Reported measurements

formula	Néel temperature (measured) [K]
CaMnO3 (approximate; paramagnetic to canted antiferromagnetic)	120
FeCl2 (R-3m, cadmium chloride structure)	23.5
EuTe (film, epitaxial MBE film on Si(100), 5000 Oe in plane)	10.5
MnTiO3	62.3
Fe2SiO4 (Pnma, olivine)	64.9
Ba2CoReO6	40
Pb(Fe0.5Nb0.5)O3 (powder)	144.1
Fe0.716Mg0.284Cl2	13.6